Reported measurements

In the laboratory, TiO2 (ceramic, sintered, 0% porosity, 1500 K) shows a thermal conductivity of 3 W/(m K). According to lab measurements, Ti (commercially pure, 293 K) has a thermal conductivity of 17 W/(m K).